Experiments find that Ba0.85Ca0.15Zr0.1Ti0.9O3 (film, orthorhombic + tetragonal, at 1 kHz, maximum near zero bias field, epitaxial film on SrTiO3, clamped, along [001], 298 K) has a static permittivity of 702.
Experiments find that MgWO4 (tensor component eps22, 5 to 500 kHz, along b, 298 K) has a static permittivity of 18.
Experiment gives SiO2 (amorphous, commercial fiber, 99.95 wt% SiO2) a static permittivity of 3.8.
Experiment gives BaTiO3 (ceramic, laminate, 0.103 mol% Nb, 0.10 wt% MnO, 0.1 wt% SiO2 added) a static permittivity of 1610.
Experiments find that LiNbO3 (constant stress, along c) has a static permittivity of 29.
Experiments find that SbSI (along b, 298 K) has a static permittivity of 25.
Experiments find that PbSe (1e+17 carriers per cm³, bulk crystal, n-type, 300 K) has a static permittivity of 203.
Experiment gives Bi0.34Pb0.66Sc0.34Ti0.66O3 (tetragonal perovskite, after poling, approximate, 298 K) a static permittivity of 300.
Experiment gives AlN (clamped (constant strain), along c) a static permittivity of 10.
Experiments find that AlN (ceramic, 98% AlN, at 10 MHz) has a static permittivity of 8.6.
Experiment gives PbZr0.3Ti0.7O3 (film, doped with 0.01 Mn, listed for 100 C operation) a static permittivity of 380.
Experiment gives TiO2 (amorphous, film, approximate value) a static permittivity of 20.
Experiment gives Al2O3 (R-3c, corundum, natural sapphire, along c, 298 K) a static permittivity of 11.4.
Experiment gives Sr7Ce2Ti10O31 (ceramic, at microwave frequency) a static permittivity of 157.
Experiments find that CaCO3 (component eps11, at 94 GHz, 298 K) has a static permittivity of 8.67.
Experiment gives CaF2 (fluorite, at 75 cm wavelength) a static permittivity of 6.7.